| compound | ionisation energy [eV], measured |
|---|---|
| Si ((111) face, 7x7 reconstruction) | 5.3 |
| Si ((001) face, clean 2x1 reconstructed surface) | 5.3 |
| AlSb ((110) face) | 5.15 |